Reported measurements

Experiments find that Pt (mean from room temperature to between 100 and 390 C) has a linear thermal expansion coefficient of 8.82 10⁻⁶/K.
Experiment gives Al2O3 (ceramic, 99.9% Al2O3, 298 to 1273 K) a linear thermal expansion coefficient of 8 10⁻⁶/K.
Experiment gives BeO (ceramic, purity >99.5%, 293 to 673 K) a linear thermal expansion coefficient of 8 10⁻⁶/K.
Experiments find that CaWO4 (I41/a, powder, scheelite, along c, 298 to 1273 K) has a linear thermal expansion coefficient of 21.4 10⁻⁶/K.
Experiments find that Pb (typical value) has a linear thermal expansion coefficient of 29 10⁻⁶/K.
Experiments find that As2S3 (amorphous, bulk glass, type B) has a linear thermal expansion coefficient of 26.1 10⁻⁶/K.
Experiment gives GaPO4 (powder, low-cristobalite, along a) a linear thermal expansion coefficient of 18.5 10⁻⁶/K.
Experiment gives Fe (ingot iron, 99.9+%, 273 to 373 K) a linear thermal expansion coefficient of 11.7 10⁻⁶/K.
Experiment gives Na (200 K) a linear thermal expansion coefficient of 64.7 10⁻⁶/K.
Experiment gives TbBi (300 K) a linear thermal expansion coefficient of 9.8 10⁻⁶/K.
Experiments find that La0.89Sr0.10MnO3 (298 to 1373 K) has a linear thermal expansion coefficient of 12 10⁻⁶/K.
Experiments find that Al2O3 (along c, 273 to 1000 K) has a linear thermal expansion coefficient of 8.38 10⁻⁶/K.